Reported measurements

Fe0.7Co0.3 (bcc) by measurement -> density 8 g/cm³
CaMg(CO3)2 (dolomite, specific gravity of mineral) by measurement -> density 2.9 g/cm³
Li3PO4 (lithiophosphate) by measurement -> density 2.5 g/cm³
SiC (F-43m, β (zincblende), 288 K) by measurement -> density 3.2 g/cm³
WCl2 (amorphous) by measurement -> density 5.4 g/cm³
TiO (Fm-3m, cubic NaCl type) by measurement -> density 4.9 g/cm³
Ir (ccp, 293 K) by measurement -> density 23 g/cm³
W0.742Re0.258 by measurement -> density 20 g/cm³
K2SO4 (arcanite, orthorhombic) by measurement -> density 2.7 g/cm³
CaCl2(H2O)6 (given as specific gravity) by measurement -> density 1.7 g/cm³
Cu0.805Zn0.195 (polycrystal, α (fcc), nominal composition, converted from wt% Zn) by measurement -> density 8.7 g/cm³
W0.6N (P63, film, δ_H^IV, X-ray density from approximate composition) by measurement -> density 11 g/cm³
Tl (hcp, 293 K) by measurement -> density 12 g/cm³
Yb (Fm-3m, α, fcc, 293 K) by measurement -> density 7 g/cm³
Sr(ReO4)2 by measurement -> density 5 g/cm³
MoC by measurement -> density 8.8 g/cm³